formula & method & optical gap [eV] \\
\hline
TlCl (approximate one-photon absorption edge, 77 K) & experiment & 3.55 \\
SnO2 (P42/mnm, film, cassiterite, F-doped (10% F), n-type, gap widened by conduction-band filling, optical transmission) & experiment & 4.21 \\
NiO (film, annealed) & experiment & 3.25 \\
BiSI (light polarised E parallel to c) & experiment & 1.56 \\
InP (F-43m, film, sphalerite, n-type, phosphorized electrodeposited In film, photoelectrochemical spectral response) & experiment & 1.29 \\
ZnSe (film, cubic, layer in ZnSe/HgS bilayer, optical transmission) & experiment & 2.63 \\
ZnO (film, polycrystalline, magnetron sputtered, optical absorption, 298 K) & experiment & 3.3 \\
GaN (P63mc, film, wurtzite, direct, epitaxial on sapphire, optical transmission) & experiment & 3.39 \\
CuGaS2 (I-42d, chalcopyrite, optical absorption edge) & experiment & 2.5 \\
B (R-3m, β-rhombohedral, approximate, optical absorption edge, 300 K) & experiment & 1.53 \\
ZrO2 (film, orthorhombic, sputtered, annealed in air at 1073 K) & experiment & 5.92 \\
BaSi2 (film, orthorhombic, indirect absorption edge, including phonon energy; a-axis-oriented epitaxial film, optical transmission, 298 K) & experiment & 1.34 \\
TlGaSe2 (approximate; indirect and direct gaps nearly coincide) & experiment & 2.1 \\
Ge15Sb5Te80 (amorphous, film, indirect, 120 nm thick, gap reduced in thin film, Tauc plot) & experiment & 0.52 \\
Sb2Se3 (film, orthorhombic, direct allowed, substrate 400 °C, minor Sb and Se, Tauc plot) & experiment & 1.26 \\
ZnO (film, degenerately Al-doped (2 wt% Al2O3 target), sputtered at 3.94 W/cm2, -86 V bias, Tauc plot from transmittance) & experiment & 3.64 \\
AgGaSe2 (77 K) & experiment & 1.83 \\
In2O3 (film, cubic, undoped, direct allowed, degenerate n-type, optical absorption) & experiment & 3.61 \\
EuTe4 (film, charge-density-wave gap, ~20 nm film on Si, transmittance absorption edge, 298 K) & experiment & 0.23 \\
TiO2 (I41/amd, film, anatase, sputtered at 1.25 mTorr O2, annealed 500 C, nanocrystalline, not fully dense, UV-Vis transmittance and reflectance) & experiment & 3.28 \\
ZnO (film, wurtzite, sputtered film, optical transmittance) & experiment & 3.3 \\
YNbO4 (absorbance spectrum) & experiment & 4.1 \\
BiOI (powder, microplates, made in water) & experiment & 1.65 \\
Si (amorphous, film, hydrogenated (a-Si:H), typical value) & experiment & 1.7 \\